(CaO(Fe2O3)6)97(La2O3)3 (P63/mmc, magnetoplumbite) by measurement -> saturation magnetisation 0.42 T
Ni0.732Fe0.118Cu0.131Mo0.019 by measurement -> saturation magnetisation 0.6 T